Laboratory data

Ca2Fe2Si5O14(OH) (P-1, at 589 nm, babingtonite, middle principal value) by measurement -> refractive index 1.7
Gd4(SiO4)3 (at 589 nm, middle principal value) by measurement -> refractive index 1.9